formula & method & ferroelectric Curie temperature [°C] \\
\hline
(Pb(Sc0.5Nb0.5)O3)0.57(PbTiO3)0.43 (perovskite, approximate value, at morphotropic phase boundary composition) & experiment & 250 \\